[experimental] Sn (tetragonal, adiabatic, 288 K): elastic constant C12 = 61.7 GPa
[experimental] KTaO3 (cubic, 298 K): elastic constant C12 = 103 GPa
[experimental] SiC (hexagonal): elastic constant C12 = 95 GPa
[experimental] Mg3Al2Si3O12 (pyrope, garnet, 298 K): elastic constant C12 = 117 GPa
[experimental] Re (78 K): elastic constant C12 = 267 GPa
[experimental] BaTiO3 (perovskite, ferroelectric, constant electric field, 298 K): elastic constant C12 = 107 GPa
[experimental] Cu (cubic, adiabatic, 298 K): elastic constant C12 = 122 GPa
[experimental] InSb: elastic constant C12 = 36.6 GPa
[experimental] Zn: elastic constant C12 = 34 GPa
[experimental] RbI (300 K): elastic constant C12 = 3.4 GPa
[experimental] Mn2SiO4 (600 K): elastic constant C12 = 82.2 GPa
[experimental] InP (F-43m, cubic ZnS structure): elastic constant C12 = 57.6 GPa
[experimental] SmAlO3 (orthorhombic perovskite, orthorhombic axes, Pbnm setting): elastic constant C12 = 115 GPa
[experimental] KI (298 K): elastic constant C12 = 4.4 GPa
[experimental] Rb (170 K): elastic constant C12 = 2.5 GPa
[experimental] Ca3Al2Si3O12 (grossular garnet, 1350 K): elastic constant C12 = 88.7 GPa
[experimental] Co2SiO4 (500 K): elastic constant C12 = 97.9 GPa
[experimental] Si (cubic): elastic constant C12 = 64.4 GPa
[experimental] KI (Fm-3m, NaCl structure, adiabatic, 298 K): elastic constant C12 = 4.5 GPa
[experimental] U (α, orthorhombic): elastic constant C12 = 46 GPa
[experimental] VN (film, cubic, epitaxial single-crystal film on MgO(001), 2.6 um thick): elastic constant C12 = 142 GPa
[experimental] KCl0.613Br0.387 (298 K): elastic constant C12 = 6.6 GPa
[experimental] Pb (293 K): elastic constant C12 = 39.2 GPa
[experimental] MgAl2O4 (Fd-3m, spinel): elastic constant C12 = 168.7 GPa